Task: give the experimental result for CoPt3 (Pm-3m, Cu3Au type (L1_2), atomically ordered, approximate).
Answer: Curie temperature 290 K